Experimental results

UPb3 (AuCu3 type) by measurement -> unit cell a = 4.791 Å
VH2 (Fm-3m, CaF2 type) by measurement -> unit cell a = 4.271 Å
Th(MoO4)2 (β (orthorhombic, low-temperature)) by measurement -> unit cell c = 14.46 Å
Cs2NaGdBr6 (Fm-3m, elpasolite (cubic K2NaAlF6 type)) by measurement -> unit cell a = 11.361 Å